[lab-measured] LiAlSi2O6 (P43212, β-spodumene, 298 K): unit cell = a = 7.53 Å, c = 9.15 Å
[lab-measured] Sm2S3 (α): unit cell = a = 7.33 Å, b = 4 Å, c = 15.46 Å
[lab-measured] Cu2CdGeS4 (wurtz-stannite, 300 K): unit cell = a = 7.7 Å, b = 6.55 Å, c = 6.3 Å
[lab-measured] Lu2NiSn6: unit cell = a = 4.3 Å, b = 22.78 Å, c = 4.37 Å
[lab-measured] LiO2 (powder, LiO2 phase in ozonised Li2O2 sample): unit cell = a = 5.91 Å, b = 4.94 Å, c = 4.38 Å
[lab-measured] Cs4Fe3F10: unit cell = a = 6.26 Å, b = 14.4 Å, c = 14 Å
[lab-measured] CoYbB5O10 (monoclinic): unit cell = a = 8.53 Å, b = 7.61 Å, c = 9.42 Å
[lab-measured] Ca2Si (orthorhombic): unit cell = a = 7.67 Å, b = 4.8 Å, c = 9 Å
[lab-measured] Mn (I4/mmm, γ, tetragonal, 298 K): unit cell = a = 3.77 Å, c = 3.54 Å
[lab-measured] Tm2Ge2O7 (P41212): unit cell = a = 6.76 Å, c = 12.29 Å
[lab-measured] U (P42/mnm, β): unit cell = a = 10.76 Å, c = 5.66 Å
[lab-measured] HfSi2 (C49): unit cell = a = 3.67 Å, b = 14.57 Å, c = 3.64 Å
[lab-measured] Ta3Co1.5Al1.5C (Fd-3m, eta (filled Ti2Ni type)): unit cell = a = 11.53 Å
[lab-measured] CsFeCl4 (BaSO4 type): unit cell = a = 9.42 Å, b = 11.71 Å, c = 7.14 Å
[lab-measured] RaF2 (Fm-3m, C1): unit cell = a = 6.38 Å
[lab-measured] Mg2SiO4 (forsterite, Pbnm setting): unit cell = a = 4.75 Å, b = 10.19 Å, c = 5.97 Å